When PbTe (1.2 K) is measured, the zone-centre LO phonon is 114 cm⁻¹.
When BP (film, cubic (c-BP), polycrystalline film on Si, 3 sccm PH3, annealed at 1150 °C, residual stress) is measured, the zone-centre LO phonon is 823 cm⁻¹.
Researchers measured MgO (from zero of dielectric function, 295 K) and found that its zone-centre LO phonon is 725 cm⁻¹.
Researchers measured Ge (298 K) and found that its zone-centre LO phonon is 303 cm⁻¹.